Values from experiment

| composition | elastic constant C44 [GPa], experimental |
|---|---|
| KCl0.55Br0.45 (303 K) | 5.7 |
| Ta (300 K) | 81.82 |
| Bi2Sr2CaCu2O8 (error above 10%, 298 K) | 15.8 |
| Ni (Fm-3m, fcc, 298 K) | 118 |